Values from experiment

formula & method & band gap [eV] \\
\hline
GaP (300 K) & experiment & 2.32 \\
NiO (film, p-type, sputtered with 16.67% O2) & experiment & 4.15 \\
TiO2 (bulk) & experiment & 3.2 \\
ZnSe (direct, 298 K) & experiment & 2.72 \\